Experimental results

Na0.25K0.51Mg2.98Ca0.99Fe1.20Al7.25Si27.50O72(H2O)23.12 (at 589 nm, ferrierite, natural sample, analysed composition, greatest principal value) | measured | refractive index 1.491
Mn2Al12Si7O31(OH)6 (at 589 nm, davreuxite, greatest principal value) | measured | refractive index 1.686
Na2MoO4 | measured | refractive index 1.714
K2Sr(SO4)2 (at 589 nm, kalistrontite) | measured | refractive index 1.569
KBr (Fm-3m, at 589 nm, NaCl structure, 298 K) | measured | refractive index 1.5596
ZrSiO4 (I41/amd, at 589 nm, zircon, single value for birefringent crystal) | measured | refractive index 1.92
K2GeF6 (at 589 nm, hexagonal, along c) | measured | refractive index 1.381
K2MnF5 (at 589 nm, least principal value) | measured | refractive index 1.408
NH4H2PO4 (at 1100 nm) | measured | refractive index 1.5
K2Fe(SO4)2(H2O)6 (at 434 nm, middle principal value) | measured | refractive index 1.492
Rb2UF6 (least principal value) | measured | refractive index 1.473
SiO2 (P41212, at 589 nm, cristobalite, average over directions) | measured | refractive index 1.48
CaCO3 (R-3c, at 760.8 nm, calcite (iceland spar), along c, 293 K) | measured | refractive index 1.4827
K2Ni(CN)4(H2O)3 (at 589 nm, least principal value) | measured | refractive index 1.4657
Ge (at 500 nm, 298 K) | measured | refractive index 4.388
GaAs (at 1250 nm, cubic -43m) | measured | refractive index 3.42
P (at 589 nm, red, hexagonal (trigonal), in the basal plane) | measured | refractive index 2.72
BaF2 (at 300 nm, cubic, 298 K) | measured | refractive index 1.501
BaAl2Si3O10(H2O)4 (at 535 nm, edingtonite, greatest principal value) | measured | refractive index 1.5566
CaZn(SiO3)2 (at 589 nm, greatest principal value) | measured | refractive index 1.7
NH4PO3 (at 589 nm, monoclinic, greatest principal value) | measured | refractive index 1.505
Mn2Cl(OH)3 (Pnma, kempite, orange filter, middle principal value) | measured | refractive index 1.695
CaFeSi2O6 (at 589 nm, hedenbergite, least principal value) | measured | refractive index 1.73
ZnGeP2 (at 2300 nm) | measured | refractive index 3.14
Ca1.04Al2.07Si0.93O6 (at 589 nm, clinopyroxene, greatest principal value) | measured | refractive index 1.73
Pb5Ge3O11 (at 633 nm, in the basal plane) | measured | refractive index 2.116
CdCl2 (at 589 nm, least principal value) | measured | refractive index 1.714
PbTe (at 10000 nm, 300 K) | measured | refractive index 5.66
NaSiLaO4 (at 589 nm, in the basal plane) | measured | refractive index 1.867
NaBrO3 (at 589 nm, cubic) | measured | refractive index 1.616
Pb5(VO4)3Cl (P63/m, at 589 nm, vanadinite, along c) | measured | refractive index 2.35
Na2ZrSi2O7 (at 589 nm, parakeldyshite, greatest principal value) | measured | refractive index 1.713